Measured properties

Q: What refractive index has been measured for TlClO4 (at 589 nm, orthorhombic, middle principal value)?
A: 1.6446.

Q: What refractive index has been measured for SiO2 (amorphous, at 650 nm, 293 K)?
A: 1.46.

Task: give the experimental result for KBr (infrared optical material).
Answer: refractive index 1.53

Q: What refractive index has been measured for KH2PO4 (at 1000 nm, in the basal plane)?
A: 1.498.

Task: give the experimental result for Al2O3 (R-3c, sapphire, visible).
Answer: refractive index 1.76

Task: give the experimental result for CdS (at 575 nm, along c).
Answer: refractive index 2.545

Task: give the experimental result for Fe2(PO4)(SO4)(OH)(H2O)5 (at 589 nm, diadochite (destinezite), triclinic, middle principal value).
Answer: refractive index 1.64

Q: What refractive index has been measured for In (at 488 nm)?
A: 1.

Q: What refractive index has been measured for Nd0.1Y0.9Al3(BO3)4 (at 656.3 nm, along c)?
A: 1.6987.

Task: give the experimental result for MgAl10O16 (at 589 nm, spinel, synthetic).
Answer: refractive index 1.729

Task: give the experimental result for AlF(OH)2 (P21/c, at 589 nm, zharchikhite, middle principal value).
Answer: refractive index 1.552

Q: What refractive index has been measured for Al2O3 (film, at 2000 nm)?
A: 1.55.

Task: give the experimental result for KCl (at 1000 nm, cubic).
Answer: refractive index 1.4798

Q: What refractive index has been measured for MgAl6O10 (at 589 nm, spinel, synthetic, MgO.3Al2O3)?
A: 1.7266.

Q: What refractive index has been measured for CaF2 (at 2000 nm)?
A: 1.4.

Task: give the experimental result for Ca2Mg5Si8O22F2 (at 589 nm, fluor-tremolite, monoclinic, middle principal value).
Answer: refractive index 1.593